Researchers measured GaAs (direct gap at Gamma, low temperature, photoluminescence) and found that its pressure slope of the gap is 107 meV/GPa. Researchers measured InAs (gap at the Γ point) and found that its pressure slope of the gap is 100 meV/GPa. When GaN (P63mc, wurtzite, hydrostatic pressure) is measured, the pressure slope of the gap is 37 meV/GPa. Researchers measured Ga0.5In0.5P and found that its pressure slope of the gap is 84 meV/GPa. Researchers measured RbI (Fm-3m, NaCl structure, from shift of lowest exciton absorption peak, up to 3 kbar, UV absorption under pressure) and found that its pressure slope of the gap is 197 meV/GPa. When ZnS (F-43m, zinc-blende, direct gap, linear coefficient of quadratic fit, optical absorption, 298 K) is measured, the pressure slope of the gap is 63.5 meV/GPa. Researchers measured YbTe (Fm-3m) and found that its pressure slope of the gap is -112 meV/GPa. Researchers measured As2Se3 (shift of optical absorption edge, optical absorption, 80 K) and found that its pressure slope of the gap is -100 meV/GPa. Researchers measured ZnS and found that its pressure slope of the gap is 58 meV/GPa. When GaN (P63mc, wurtzite, direct gap) is measured, the pressure slope of the gap is 40 meV/GPa. Researchers measured EuTe (Fm-3m, optical absorption) and found that its pressure slope of the gap is -120 meV/GPa. Researchers measured GaSb (direct gap E0) and found that its pressure slope of the gap is 147 meV/GPa.